Values from experiment

Experiments find that SiC (alpha, 300 K) has an electron mass of 0.6 m_e.
Experiment gives PbSe (low temperature, longitudinal) an electron mass of 0.078 m_e.
Experiments find that Cd3(As0.8P0.2)2 (1.6e+18 carriers per cm³, density-of-states, at the Fermi level, not band bottom, 300 K) has an electron mass of 0.046 m_e.
Experiments find that InN (P63mc, wurtzite) has an electron mass of 0.08 m_e.
Experiments find that GaP (mean value) has an electron mass of 0.5 m_e.
Experiment gives ZnSe an electron mass of 0.14 m_e.
Experiments find that GaSb (F-43m, zincblende, Gamma minimum, hot electrons, not corrected for polaron effect and non-parabolicity, 1 to 30 K) has an electron mass of 0.041 m_e.
Experiments find that GaAs (Gamma minimum) has an electron mass of 0.067 m_e.